In2Cl3 (least principal value) | experimental | refractive index 1.7
YVO4 (at 1550 nm, along c) | experimental | refractive index 2.1
GaN (F-43m, zincblende, low-frequency value) | experimental | refractive index 2.3
K (film, at 312.6 nm, evaporated) | experimental | refractive index 0.51
Se (amorphous, film, at 600 nm) | experimental | refractive index 2.9
CdTe | experimental | refractive index 2.7
Sb5O7I (P21/c, 2MC (alpha), n1, first main vibration direction in the a-c plane) | experimental | refractive index 2.2
ZrSiO4 (at 589 nm, zircon, single representative value) | experimental | refractive index 1.9